Reported measurements

Measurements on Ca2Al2FeOH(SiO4)3 (at 589 nm, epidote, middle principal value) yield a refractive index of 1.755.

By experiment, one obtains for As2S3 (P21/c, at 589 nm, orpiment, greatest principal value) a refractive index of 3.02.

Measurements on CaCO3 (natural mineral, single value, polymorph) yield a refractive index of 1.59.

Measurements on BaSiO3(H2O)6 (at 589 nm, greatest principal value) yield a refractive index of 1.548.

By experiment, one obtains for Na4UO2(CO3)3 (at 589 nm, least principal value) a refractive index of 1.531.

By experiment, one obtains for NaMnSi2O6 (C2/c, at 589 nm, namansilite (pyroxene), natural mineral, least principal value) a refractive index of 1.75.

Measurements on Nd2(SO4)3(H2O)5 (C2/c, at 589.3 nm, monoclinic C2/c, least principal value) yield a refractive index of 1.582.

Measurements on Zn (at 254 nm) yield a refractive index of 0.287.

Measurements on Si (at 2554 nm, 202 K) yield a refractive index of 3.4218.

By experiment, one obtains for GaAs (at 50000 nm) a refractive index of 3.87.

Measurements on Cu (at 600 nm, bulk) yield a refractive index of 0.1491.

Measurements on CoErF5 (at 589 nm, greatest principal value) yield a refractive index of 1.573.

By experiment, one obtains for (PbMg0.3333Nb0.6667O3)0.62(PbTiO3)0.38 (at 1550 nm, tetragonal, in the basal plane, 353 K) a refractive index of 2.512.

Measurements on Al2O3 (R-3c, at 700 nm, α (corundum), ruby, lightly Cr-doped, in the basal plane) yield a refractive index of 1.763.

Measurements on FeO (at 589 nm, approximate value) yield a refractive index of 2.32.

By experiment, one obtains for Ge (infrared transparent region) a refractive index of 4.001.

Measurements on LiNbO3 (at 47620 nm, along c) yield a refractive index of 7.66.

Measurements on CdSiO3 (at 589 nm, orthorhombic) yield a refractive index of 1.739.

Measurements on Ca3Al2(SiO4)3 (at 589 nm, grossular, natural green gem variety, Merelani mint) yield a refractive index of 1.75.

By experiment, one obtains for MnO (at 589 nm, manganosite) a refractive index of 2.2.

By experiment, one obtains for AgGaS2 (in the basal plane) a refractive index of 2.42.

By experiment, one obtains for YVO4 (at 1064 nm, Nd3+ doped, in the basal plane) a refractive index of 1.958.

Measurements on Pt (at 7000 nm) yield a refractive index of 9.75.

Measurements on UO4(H2O)2 (Immm, at 589 nm, metastudtite, middle principal value) yield a refractive index of 1.658.

Measurements on NH4HCO3 (at 589 nm, orthorhombic, least principal value) yield a refractive index of 1.4227.

Measurements on NaClO3 (at 694.3 nm, cubic) yield a refractive index of 1.512.

By experiment, one obtains for BaF2 (at 1000 nm, cubic) a refractive index of 1.4686.

Measurements on HfO2 (film, at 633 nm, ion-beam sputtered, unheated substrate, 650 V, 300 mA) yield a refractive index of 1.9467.

Measurements on Mg3(SO4)B2O4(OH)2(H2O)4 (Pnma, at 589 nm, sulfoborite, greatest principal value) yield a refractive index of 1.551.

Measurements on Cu2Mg2(PO4)2(OH)2(H2O)5 (C2/c, at 589 nm, nissonite, least principal value) yield a refractive index of 1.584.

By experiment, one obtains for SiO2 (amorphous, film, at 365 nm) a refractive index of 1.47.

By experiment, one obtains for KBr (at 366.3 nm, 296 K) a refractive index of 1.6038.